According to lab measurements, (Pb0.45Ca0.55)((Fe0.5Nb0.5)0.9Sn0.1)0.9Ti0.1O3 (ceramic, at microwave frequency) has a static permittivity of 92.

In the laboratory, Ba(Zn0.3333Ta0.6667)O3 (ceramic, microwave frequency) shows a static permittivity of 30.

In the laboratory, KClO3 (at 2 MHz, 298 K) shows a static permittivity of 5.1.

According to lab measurements, La(Zn0.5Ti0.5)O3 (ceramic, at 10 GHz) has a static permittivity of 34.

In the laboratory, CaZr0.96Ti0.04O3 (ceramic, at 5 GHz, 293 K) shows a static permittivity of 31.5.

In the laboratory, MnWO4 (component eps22, at 5 to 500 kHz, 298 K) shows a static permittivity of 14.3.

In the laboratory, CaBi4Ti4O15 (film, at 1 kHz, a/b-axis oriented, crystallized in oxygen, loss factor 0.08, 298 K) shows a static permittivity of 289.

According to lab measurements, RbH2AsO4 (unclamped, approximate, along c) has a static permittivity of 30.